| formula | bond length [Å], measured |
|---|---|
| BaFe12O19 (M-type hexaferrite, Fe 4f1 site to O4, for Fe-O) | 1.9 |
| Ni3Zr (P63/mmc, powder, Ni3Sn type, for Zr-Ni) | 2.7 |
| MnF2 (P42/mnm, rutile, two axial bonds of octahedron, for Mn-F) | 2.1 |
| Pd17Se15 (cP64, Pd(2) square site to Se(3), for Pd-Se) | 2.5 |
| NaAlSi3O8 (low albite, mean over T1O tetrahedron, Tiburon, for Al-O) | 1.7 |
| MgAl2O4 (for Al-O) | 1.9 |
| I2O5 (I2-O4, terminal, for I-O) | 1.8 |
| CdS (for Cd-S) | 2.5 |